Values from experiment

formula, source, unit cell
Cu0.5Mn1.5SnS4, measured, a = 10.44 Å
TlAl(SO4)2(H2O)12 (alum (H4_13)), measured, a = 12.23 Å
Ca2SnO4 (powder), measured, "a = 5.748 Å, b = 9.694 Å, c = 3.264 Å"
"LaH2 (Fm-3m, fluorite)", measured, a = 5.663 Å